ZrC (273 to 2048 K) was studied experimentally, and its linear thermal expansion coefficient equals 6.98 10⁻⁶/K.
As measured, (NH4)2SO4 (mascagnite, along a, 298 K) is found to have a linear thermal expansion coefficient of 32.72 10⁻⁶/K.